The accepted value for the gap of potassium dithioferrate is about 0.35 eV.

Another example is potassium dihydrogen phosphate, with a gap of approximately 7.0 eV.